Experimental results

formula	thermal conductivity (lab-measured) [W/(m K)]
MgAl2O4 (Fd-3m, spinel, natural crystal, 200 K)	38
Al0.9663Mg0.0337 (at solidus, along solidification direction, 882 K)	178
ZnO (ceramic, gray, bulk density 5.20 g/cm3, 422 K)	18
Ag (300 K)	430
Nb (77 K)	56
Cu (1000 K)	345
Os (polycrystal, hexagonal, 298 K)	87
CaAl2Si2O8 (anorthite, 293 K)	1.7
Cr (150 K)	129
SiO2 (amorphous, fused silica, Corning 7957)	1.3
Y3Al5O12 (Ia-3d, ceramic, garnet, Nd-doped, about 1 at.%, 293 K)	10
CaSiO3 (wollastonite, 298 K)	4
Pt (2000 K)	86
Al (approximate)	222
Al2O3 (ceramic, 99.5% alumina, nominal, 298 K)	37
La(Fe0.90Si0.10)13H1.1 (298 K)	8.7